As measured, (ICl2)(SbCl6) (average within the cation, for I-Cl) is found to have a bond length of 2.31 Å.
As measured, Na2ClB(OH)4 (teepleite, for Na-O) is found to have a bond length of 2.51 Å.
Ca3Cr2(SiO4)3 (uvarovite, mean of six cation-oxygen distances in octahedral site, for Cr-O) was studied experimentally, and its bond length equals 1.985 Å.
As measured, BaLiF3 (Pm-3m, perovskite, for Li-F) is found to have a bond length of 2 Å.
As measured, LiB3N2H12 (P-42c, tetragonal, shortest distance, for Li-H) is found to have a bond length of 2 Å.
CuTe (vulcanite, shortest of two distances, for Cu-Te) was studied experimentally, and its bond length equals 2.63 Å.
ZrC (Fm-3m, NaCl type, for Zr-C) was studied experimentally, and its bond length equals 2.34 Å.
Nd0.8Sr0.2Mn0.9Co0.1O3 (Pnma, powder, orthorhombic perovskite, mixed Mn/Co site to O2, mean, sol-gel sample, for Mn-O) was studied experimentally, and its bond length equals 1.968 Å.
Fe3(SO4)4(H2O)14 (P-1, roemerite, Fe(2)-O(5), Fe3+ site, sulphate oxygen, for Fe-O) was studied experimentally, and its bond length equals 1.933 Å.
As measured, NaBO2 (7-coordinate Na site, for Na-O) is found to have a bond length of 2.51 Å.
As measured, TiO2 (P42/mnm, rutile, four shorter bonds, for Ti-O) is found to have a bond length of 1.949 Å.
As measured, La2CuO4 (Cu-O(1) bond, for Cu-O) is found to have a bond length of 1.8951 Å.
As measured, Bi (arsenic type, for Bi-Bi) is found to have a bond length of 3.1 Å.
ThSi2 (α, for Si-Si) was studied experimentally, and its bond length equals 2.39 Å.
Pd80Si20 (amorphous, glass, 19.8 at% Si, for Pd-Si, 298 K) was studied experimentally, and its bond length equals 2.42 Å.
As measured, Cs2Re3Br11 (between non-deficient Re atoms, for Re-Re) is found to have a bond length of 2.496 Å.
As measured, CaMgSi2O6 (diopside, mean of six, M1 site, for Mg-O) is found to have a bond length of 2.077 Å.
Ti5O9 (P-1, triclinic, mean of Ti(5) octahedron, for Ti-O, 298 K) was studied experimentally, and its bond length equals 2.003 Å.
As measured, KH3(SeO4)2 (H2SeO4 group, O coordinated by 2 metals only, for Se-O) is found to have a bond length of 1.592 Å.
As measured, NpB2 (polycrystal, for Np-Np) is found to have a bond length of 3.16 Å.
As measured, In6Se7 (In6Se7 type, average, six-coordinate In, for In-Se) is found to have a bond length of 2.94 Å.
As measured, Rb2PtBr4 (for Pt-Br) is found to have a bond length of 2.435 Å.
As measured, (H3O)Fe3(HPO4)2(H2PO4)6(H2O)4 (C2/c, average, hydroxyl oxygen, for P-O) is found to have a bond length of 1.587 Å.
ReCl5 (P21/c, bridging Cl, for Re-Cl) was studied experimentally, and its bond length equals 2.465 Å.